Laboratory data

## Sb (from tabulated Cp(T) polynomial fit, 298 K)
Experimental results
heat capacity: 25.013 J/(mol K)

## Fe0.65Ni0.35 (Invar, 64Fe-36Ni by mass)
Experimental results
heat capacity: 28.4 J/(mol K)

## Cu3P (P-3c1, 298.15 K)
Experimental results
heat capacity: 87.8 J/(mol K)

## AuI (273 K)
Experimental results
heat capacity: 54.8 J/(mol K)

## As2O3 (Fd-3m, arsenolite, 298 K)
Experimental results
heat capacity: 96.9 J/(mol K)

## CdSe (P63mc, wurtzite, 298 K)
Experimental results
heat capacity: 48.8 J/(mol K)

## U (273 K)
Experimental results
heat capacity: 27.1 J/(mol K)

## Cs (listed as c_v, 293 K)
Experimental results
heat capacity: 30.6 J/(mol K)